Some typical values of the band gap are 3.57 eV for Na6Si3S8O, 0 eV for Ir4Sc5Si10, 5.6 eV for MgSiN2 and 1.3 eV for BaSi2.